As measured, Al2O3 is found to have a cohesive energy of 730 kcal/mol.
As measured, Ni (Fm-3m, fcc, latent heat of sublimation) is found to have a cohesive energy of 101 kcal/mol.
As measured, KBr is found to have a cohesive energy of 142 kcal/mol.
As measured, Be (298 K) is found to have a cohesive energy of 78 kcal/mol.